- Fe2(SO4)3(H2O)11 (P-1, at 589 nm, quenstedtite, least principal value): refractive index (measured) 1.5
- GaN (P63mc, wurtzite, visible range): refractive index (measured) 2.3
- CaMg(CO3)2 (dolomite, average index): refractive index (measured) 1.6
- SrCl2(H2O)6 (P-3, along c): refractive index (measured) 1.5
- Li(N2H5)SO4 (at 590 nm, along c, 298 K): refractive index (measured) 1.5
- NaAlSi3O8 (at 589 nm, analbite (triclinic, disordered), middle principal value): refractive index (measured) 1.5
- Be3Al2Si6O18 (at 589 nm, beryl, yellow variety, in the basal plane): refractive index (measured) 1.6
- Pt (at 265 nm): refractive index (measured) 0.94
- Cd(ClO4)2(H2O)6 (at 589 nm, middle principal value): refractive index (measured) 1.5
- SiO2 (at 633 nm, quartz): refractive index (measured) 1.5
- Ca2.88Na0.99K0.26Al6.81Si11.15O36(H2O)17.40 (levyne, in the basal plane): refractive index (measured) 1.5
- Na3.4Ca0.6Al3.45Si8.55O24.15Cl0.85 (at 600 nm, scapolite, natural marialite, along c): refractive index (measured) 1.5
- BeI2 (at 589 nm, orthorhombic, least principal value): refractive index (measured) 2
- ZnSe (at 2000 nm): refractive index (measured) 2.4
- KPO3 (amorphous, at 546.1 nm): refractive index (measured) 1.5
- KPb2Br5 (P21/c, at 630 nm, monoclinic, least principal value): refractive index (measured) 2.2